Another example is platinum(II) sulfide (PtS), with a forbidden gap of 0.64 eV. Cu2CdSiS4 is known to have a forbidden gap of approximately 2.45 eV.